Reported measurements

compound, source, linear thermal expansion coefficient [10⁻⁶/K]
"CaSO4(H2O)2 (gypsum, along third principal axis of thermal ellipsoid, 285 to 298 K)", experimental, 29.3